Values from experiment

KNbO3 (perovskite, indexed as cubic, 298 K) by measurement -> unit cell a = 4.015 Å
K0.5Na0.5Ta0.05Nb0.95O3 (ceramic, perovskite, undoped) by measurement -> unit cell a = 3.99 Å, b = 3.958 Å, c = 4.009 Å
Ru (P63/mmc, hcp) by measurement -> unit cell a = 2.704 Å, c = 4.283 Å
GdMnO3 (GdFeO3 type, Pbnm setting) by measurement -> unit cell a = 5.316 Å, b = 5.868 Å, c = 7.425 Å
H2 (hexagonal, para-hydrogen) by measurement -> unit cell a = 3.76 Å
Zr6Ni16Si7 (Fm-3m, Mg6Cu16Si7 type) by measurement -> unit cell a = 11.423 Å
Cu5As2 (koutekite, hexagonal) by measurement -> unit cell a = 11.51 Å, c = 14.54 Å
TaC0.41 (P-3m1, α-Ta2C, C6, Ta-rich phase boundary) by measurement -> unit cell a = 3.101 Å, c = 4.933 Å
Cs2NbOCl5 (cubic) by measurement -> unit cell a = 10.24 Å
TiC0.78H0.20 (fcc) by measurement -> unit cell a = 4.323 Å
Ir3Si (I4/mcm, SeTl type) by measurement -> unit cell a = 5.222 Å, c = 7.934 Å
Ba(UO2)6O4(OH)6(H2O)8 (billietite) by measurement -> unit cell a = 12.072 Å, b = 30.167 Å, c = 7.145 Å
Ni12P5 (I4/m, LT, Ni12P5 type, annealed at 850 C) by measurement -> unit cell a = 8.646 Å
Be3Al2Si6O18 (beryl) by measurement -> unit cell a = 9.227 Å, c = 9.218 Å
Ba4Zn2Fe52O84 (R-3m) by measurement -> unit cell c = 153.85 Å
CaNa4(P3O9)2 by measurement -> unit cell a = 13.248 Å, b = 8.12 Å, c = 14.384 Å
YbOBr (P4/nmm, PbFCl type) by measurement -> unit cell a = 3.78 Å
Co (bcc) by measurement -> unit cell a = 2.82 Å
AgSbO3 (Fd-3m, powder, pyrochlore type) by measurement -> unit cell a = 10.32 Å
ErH3 (hexagonal, H/M 2.9-3.0) by measurement -> unit cell c = 6.526 Å
Pr0.92Mn1.08O3 (powder, 298 K) by measurement -> unit cell a = 5.442 Å, b = 5.71 Å, c = 7.608 Å
NbC0.77H0.41 (fcc) by measurement -> unit cell a = 4.436 Å
Ca10(P0.99Mn0.01O4)6F2 (P63/m, apatite) by measurement -> unit cell a = 9.384 Å, c = 6.887 Å
Th3Al2 (P4/mbm, U3Si2 type) by measurement -> unit cell a = 8.125 Å, c = 4.217 Å
Ga7Cs (R-3m) by measurement -> unit cell a = 6.62 Å, c = 29.045 Å
Ni3Nb (δ (orthorhombic)) by measurement -> unit cell b = 4.22 Å, c = 4.54 Å
Tl2CdNi(NO2)6 (J2_1 or related type, cubic) by measurement -> unit cell a = 10.39 Å
Ca2SiO4 (powder, β, stabilised with 0.5% B2O3) by measurement -> unit cell a = 5.513 Å, b = 6.76 Å, c = 9.326 Å
InLaSe3 (hexagonal) by measurement -> unit cell a = 6.85 Å, c = 4 Å
GdVB4 (YCrB4 type, 298 K) by measurement -> unit cell a = 6.022 Å, b = 11.66 Å, c = 3.504 Å
Al(OH)3 (bayerite) by measurement -> unit cell a = 5.062 Å, b = 8.671 Å, c = 9.425 Å
CaSiO3(H2O) (tobermorite) by measurement -> unit cell a = 11.3 Å, b = 22.6 Å, c = 7.33 Å